Experimental results

compound	resistivity (experimental) [μΩ cm]
Mg (300 K)	4.51
Al (273 K)	2.45
Ce (α, 24 K)	3
Pu (δ, 598 K)	100
Mg (P63/mmc, hcp, 373 K)	5.714
TiC (engineering material, density 4.5 g/cm3, 293 K)	50
K (298 K)	7.41
La (α, usually mixed α-hcp and fcc, 298 K)	61.5
Ni3N2 (prepared by cathode sputtering in N2, 291 K)	1046
Fe0.879Si0.121 (polycrystal, Fe-6.5 wt% Si, rapidly quenched)	82
Zn (273 K)	5.46
Sn (I41/amd, β (white tin), 273 K)	11
Ta (293 K)	13
Os (hcp, 273 K)	9.09
Mg (ideal, residual resistivity subtracted, 200 K)	2.6
LaNiO3 (film, 80 nm film on LSAT, 299 K)	610